Values from experiment

- Rh (200 K): thermal conductivity (measured) 160 W/(m K)
- NaF (polycrystal, pressed at 8,000 atm, 273 K): thermal conductivity (measured) 10.5 W/(m K)
- AlN (P63mc, ceramic, wurtzite, 373 K): thermal conductivity (measured) 130 W/(m K)
- NaCl (cubic, 298 K): thermal conductivity (measured) 6.49 W/(m K)
- SiC (ceramic, alpha, sintered, negligible porosity, 1478 K): thermal conductivity (measured) 26.8 W/(m K)
- Cu0.656Zn0.344 (yellow brass, 298 K): thermal conductivity (measured) 119 W/(m K)
- Te (along c, 80 K): thermal conductivity (measured) 12.2 W/(m K)
- Al2O3 (sapphire, 60° orientation, 373 K): thermal conductivity (measured) 25 W/(m K)
- Pb (273 to 373 K): thermal conductivity (measured) 34.8 W/(m K)
- Fe (293 K): thermal conductivity (measured) 79.56 W/(m K)
- Al23O27N5 (ceramic, γ-AlON): thermal conductivity (measured) 12.6 W/(m K)
- Ga2O3 (β, along [100]): thermal conductivity (measured) 10.9 W/(m K)